| Material | Gap (eV) |
|---|---|
| ReSi1.75 | 0.15 |
| Cd4SiSe6 | 1.95 |